- CuPbAsS3 (seligmannite, cell in Pnmm setting): unit cell (lab-measured) a = 8.11 Å, b = 8.74 Å, c = 7.63 Å
- Cu0.7Pb9.7Sb21.3S42 (zinkenite, triclinic supercell): unit cell (lab-measured) a = 38.271 Å, b = 22.122 Å, c = 8.648 Å